Measured properties

VN by measurement -> unit cell a = 4.132 Å
Mn(PO4)(H2O) (serrabrancaite) by measurement -> unit cell a = 6.914 Å, b = 7.468 Å, c = 7.364 Å